Laboratory data

| formula | hyperfine field [kOe], lab-measured |
|---|---|
| FePd (ordered face-centred tetragonal superlattice, ordered sample, for Fe, 4.2 K) | 281 |
| CoO (at Fe2+ probe ions, for Fe, 169 K) | 200 |
| CuFe2S3 (cubanite, for Fe, 300 K) | 320 |
| Eu3Fe5O12 (garnet, second of two Eu sites, for Eu, 4.2 K) | 562 |
| HoFe2H2 (powder, Fe site with 0 H nearest neighbours, for Fe) | 226 |
| Fe0.942C0.058 (martensite, Fe without nearest-neighbour C (Fe0 + Fennn), for Fe, 298 K) | 337 |